Values from experiment

By experiment, one obtains for CsAu (strong excitonic absorption threshold, weaker absorption at lower energies, optical absorption) an optical gap of 2.5 eV.
Measurements on Cs2Hg6S7 (P42nm, powder, tetragonal, diffuse reflectance, 300 K) yield an optical gap of 1.65 eV.
By experiment, one obtains for BiOBr (Tauc plot) an optical gap of 2.84 eV.
Measurements on TiO2 (film, as deposited) yield an optical gap of 3.7 eV.